Measured properties

When BeO (average of several literature sources, 1073 K) is measured, the linear thermal expansion coefficient is 10.5 10⁻⁶/K.

When BN (ceramic, hot-pressed, parallel to pressing direction, 573 K) is measured, the linear thermal expansion coefficient is 10.15 10⁻⁶/K.

Researchers measured Al2O3 (α, in the basal plane, 298 K) and found that its linear thermal expansion coefficient is 5 10⁻⁶/K.

When UO2 (ceramic, fuel pellet) is measured, the linear thermal expansion coefficient is 10.8 10⁻⁶/K.

When GaN (1000 K) is measured, the linear thermal expansion coefficient is 5.45 10⁻⁶/K.

Researchers measured C (graphite, overall, not along one axis, 293 K) and found that its linear thermal expansion coefficient is 7.8 10⁻⁶/K.

Researchers measured Al2O3 (R-3c, sapphire, 70 K) and found that its linear thermal expansion coefficient is 0.5154 10⁻⁶/K.

Researchers measured C (film, diamond, polycrystalline X-ray mask membrane) and found that its linear thermal expansion coefficient is 1 10⁻⁶/K.